CsYSiS4
Bandgap: 3.8 eV

yttrium hypocarbide
Bandgap: 0 eV